In the laboratory, LaAlO3 (Pm-3m, cubic perovskite, 850 K) shows a unit cell of a = 3.811 Å.